[experimental] GaSb ((110) face, n-type, atomically clean surface, with Au, 300 K): Schottky barrier for electrons = 0.61 eV
[experimental] GaN (film, 5e+17 carriers per cm³, sputtered Cu, with Cu): Schottky barrier for electrons = 1.4 eV
[experimental] Si (n-type, about 0.5 ohm cm, with Cu): Schottky barrier for electrons = 0.62 eV
[experimental] Si (n-type, with Au): Schottky barrier for electrons = 0.83 eV
[experimental] SiC (P63mc, (000-1) face, 4H, n-type, with Ti): Schottky barrier for electrons = 1.2 eV
[experimental] InSb (vacuum cleaved and chemically prepared, with Ag, 77 K): Schottky barrier for electrons = 0.18 eV
[experimental] GaAs (as deposited, unannealed, approximate value, with Au): Schottky barrier for electrons = 0.9 eV
[experimental] GaAs ((110) face, n-type, clean surface, with Au): Schottky barrier for electrons = 0.92 eV
[experimental] GaAs (n-type, no heat treatment, ideality factor 1.01, with Au): Schottky barrier for electrons = 0.85 eV
[experimental] Si (n-type, contact annealed at 450 C, with Al): Schottky barrier for electrons = 0.71 eV
[experimental] ZnO (n-type bulk, ideality factor 1.51, with Pt): Schottky barrier for electrons = 0.79 eV
[experimental] Al2O3 (graphene contact, with C): Schottky barrier for electrons = 3.3 eV
[experimental] Ga2O3 (β, Si-doped n-type, indium zinc tin oxide (IZTO) contact, ideality factor 1.03, 298 K): Schottky barrier for electrons = 1.3 eV
[experimental] KAl2(AlSi3O10)(OH)2 (film, muscovite, with Au): Schottky barrier for electrons = 0.8 eV
[experimental] Ga2O3 (C2/m, β, n-type, doping 5-8E18 per cm3, e-beam evaporated contact, ideality factor 1.53, with Cu): Schottky barrier for electrons = 1.1 eV
[experimental] SiC (P63mc, 4H, n-type, with Ni, 300 K): Schottky barrier for electrons = 1.7 eV
[experimental] InSb ((110) face, n-type, atomically clean or etched surface, with Ag, 77 K): Schottky barrier for electrons = 0.18 eV
[experimental] SiC (P63mc, 4H, annealed contact, homogeneous barrier from Tung's model, with WC): Schottky barrier for electrons = 1.1 eV
[experimental] GaAs (n-type, with Be): Schottky barrier for electrons = 0.81 eV
[experimental] SiO2 (amorphous, film, with Pt): Schottky barrier for electrons = 4.4 eV
[experimental] MoS2 (12 nm thick flake, with Ni): Schottky barrier for electrons = 0.15 eV
[experimental] SiC (P63mc, 4H, C-face, hydrogen-terminated before metallization, with Ti): Schottky barrier for electrons = 1.2 eV
[experimental] Si (n-type Si, with PtSi): Schottky barrier for electrons = 0.84 eV
[experimental] SiC (P63mc, 4H, n-type, unannealed contact, with W): Schottky barrier for electrons = 1.2 eV
[experimental] GaAs ((100) face, n-type, no interlayer, with Al): Schottky barrier for electrons = 0.75 eV
[experimental] MoS2 (back-gated FET contact, no interlayer, with Ti): Schottky barrier for electrons = 0.18 eV
[experimental] Ge (n-type, non-ideal diode, with Au, 298 K): Schottky barrier for electrons = 0.63 eV
[experimental] ZnO ((0001) face, remote oxygen plasma at high temperature, ideality factor 1.17, with Au): Schottky barrier for electrons = 0.71 eV
[experimental] Ge (with Cu): Schottky barrier for electrons = 0.37 eV
[experimental] GaAs ((110) face, n-type, air-exposed cleaved surface, after 370 C anneal, with Cr, C-V): Schottky barrier for electrons = 0.88 eV
[experimental] Ga2O3 (C2/m, β, n-type, e-beam evaporated contact, ideality factor 1.08, with Au): Schottky barrier for electrons = 1.1 eV
[experimental] GaAs ((100) face, n-type, 10 A Te interlayer, with Au): Schottky barrier for electrons = 0.81 eV